Measured properties

By experiment, one obtains for Na (electrical conductivity, 298 K) a resistivity of 4.69 μΩ cm. By experiment, one obtains for W2C (P63/mmc, L'3 type, hexagonal) a resistivity of 80 μΩ cm. By experiment, one obtains for LaAg (cubic, approximate value, 298 K) a resistivity of 40 μΩ cm. By experiment, one obtains for Po (electrical conductivity, 298 K) a resistivity of 50 μΩ cm. Measurements on Sn (Fd-3m, α (gray tin, diamond cubic), approximate value) yield a resistivity of 300 μΩ cm. Measurements on V2AlC (211 MAX phase, 300 K) yield a resistivity of 25 μΩ cm. By experiment, one obtains for Re (P63/mmc, hcp, 298 K) a resistivity of 21 μΩ cm. By experiment, one obtains for CoSi2 (film, about 40 nm thick, laser-deposited at 600 C, 298 K) a resistivity of 23 μΩ cm. By experiment, one obtains for Pd81Si19 (amorphous, splat-quenched metallic glass, 298 K) a resistivity of 80 μΩ cm. By experiment, one obtains for Sc (along c, 298 K) a resistivity of 28.69 μΩ cm. Measurements on LaNiO3 (film, perovskite, oriented film on SrTiO3/MgO(100), heat-treated at 700 C) yield a resistivity of 150 μΩ cm. By experiment, one obtains for Nb0.217Ti0.783 (65 wt% Ti, as-drawn cold-worked wire, before precipitation heat treatment, 300 K) a resistivity of 116 μΩ cm. By experiment, one obtains for Sn (293 K) a resistivity of 11.49 μΩ cm. By experiment, one obtains for Cr (Im-3m, bcc, 873 K) a resistivity of 40 μΩ cm. By experiment, one obtains for Ta (heading says room temperature, text says near 0 C) a resistivity of 14 μΩ cm. By experiment, one obtains for TiB2 (ceramic, hot pressed, 98% dense) a resistivity of 15.15 μΩ cm. Measurements on Au0.0870Pd0.9130 (300 K) yield a resistivity of 16.01 μΩ cm. By experiment, one obtains for Y (P63/mmc, α, hcp, along c, 298 K) a resistivity of 35 μΩ cm. By experiment, one obtains for Ag (298 K) a resistivity of 1.586 μΩ cm. By experiment, one obtains for ZrN (Fm-3m, B1) a resistivity of 21 μΩ cm. Measurements on LaB6 (ceramic, sintered, 298 K) yield a resistivity of 12 μΩ cm. Measurements on Al (ideal part, residual resistivity subtracted, corrected for thermal expansion, 400 K) yield a resistivity of 3.875 μΩ cm. By experiment, one obtains for Zn (298 K) a resistivity of 6.01 μΩ cm. By experiment, one obtains for Nb0.5Ti0.5 (polycrystal, wire, 293 K) a resistivity of 75 μΩ cm. Measurements on VSi2 (along [10-10], 293 K) yield a resistivity of 59.64 μΩ cm. Measurements on W (Im-3m, bcc, pure single crystal wire, 273 K) yield a resistivity of 4.91 μΩ cm. Measurements on Cu0.284Ni0.716 (30 wt% Cu, 350 K) yield a resistivity of 44.51 μΩ cm. Measurements on Mg (printed as conductivity, 323 K) yield a resistivity of 4.99 μΩ cm. By experiment, one obtains for Pt (Fm-3m, fcc, 273 K) a resistivity of 9.83 μΩ cm. Measurements on Zn (commercially pure metal, 293 K) yield a resistivity of 5.96 μΩ cm. By experiment, one obtains for Pb (373 K) a resistivity of 27.2 μΩ cm. By experiment, one obtains for U (α, along [010], 298 K) a resistivity of 25.1 μΩ cm.